By experiment, one obtains for CuGaS2 (I-42d, chalcopyrite, LO, B2 mode) a highest zone-centre phonon of 402 cm⁻¹.